| compound | static permittivity, experimental |
|---|---|
| CaTiO3 (amorphous, film, ultrathin film, 298 K) | 30 |
| BaTiO3 (ceramic, poled, parallel to polarization) | 1200 |
| K8Sr42Nb108O316 (single domain, at 15 kHz, along c, 295 K) | 1000 |
| PbZn0.3033Nb0.6067Ti0.09O3 (tetragonal perovskite, constant strain (clamped), poled along [001], along [001], 403 K) | 570 |